- Fe (quasi-isotropic, 298 K): transverse speed of sound (measured) 3.2 km/s
- Na0.44Ca0.56Al1.56Si2.44O8 (plagioclase, displacement along [100], along [011]): transverse speed of sound (measured) 3.5 km/s